Experimental results

formula, source, Poisson's ratio
CaHPO4(H2O)2, experimental, 0.31
Y (298 K), experimental, 0.243
MgO (ceramic), experimental, 0.17
"Al2O3 (R-3c, sapphire)", experimental, 0.235
"Se (amorphous, glass)", experimental, 0.329
"KBr (polycrystal, 298 K)", experimental, 0.28
TiAl (γ), experimental, 0.238
"Ag (Fm-3m, fcc, annealed, 293 K)", experimental, 0.364